According to lab measurements, Tl has a thermal conductivity of 45.5 W/(m K). According to lab measurements, Mg0.7Zn0.3 (amorphous, melt-quenched metallic glass, derived from measured thermal diffusivity, 298 K) has a thermal conductivity of 12.3 W/(m K). In the laboratory, Er (total, at twice the Debye temperature) shows a thermal conductivity of 14 W/(m K). According to lab measurements, Ta (superconducting state; typical value, depends on purity and specimen size, 0.6 K) has a thermal conductivity of 3 W/(m K). According to lab measurements, Ge (973 K) has a thermal conductivity of 18 W/(m K). In the laboratory, CaCO3 (in the basal plane, 373 K) shows a thermal conductivity of 3.6 W/(m K). In the laboratory, Na2HPO4(H2O)12 shows a thermal conductivity of 0.5 W/(m K). According to lab measurements, HfO2 (monoclinic) has a thermal conductivity of 3 W/(m K).